[experimental] ThSi2 (I41/amd, α-ThSi2 type (tI12), for Th-Si): bond length = 3.2 Å
[experimental] AlCl3(H2O)6 (hexagonal, mean, for Al-O): bond length = 1.9 Å
[experimental] Tl5Ti8Nb18Cl53O12 (mean, apical Cl bridging two clusters, for Nb-Cl): bond length = 2.7 Å
[experimental] (NSCl)3 (within trimeric ring molecule, for S-N): bond length = 1.6 Å